Laboratory data

composition	superconducting temperature (experimental) [K]
Bi2Sr2Ca2Cu3O10 (Bi-2223, highest reported, oxygen-deficient by unspecified amount)	110
MgB2 (polycrystal, onset, wire filament, not densified)	37.4
LiTi2O4 (Fd-3m, spinel, onset)	13.7
Tl2Ba2CaCu2O8 (2212)	105
K3C60 (annealed 7 days)	19.6
YbRh2Si2 (onset, in earth magnetic field)	0.0019
Ba2YCu3O6.94 (orthorhombic)	90
URu2Si2	1.37